Reported measurements

As measured, CdCl2 is found to have a melting point of 568 °C.
As measured, Mo5Si3 (tetragonal, congruent) is found to have a melting point of 2180 °C.
As measured, MnSe is found to have a melting point of 1510 °C.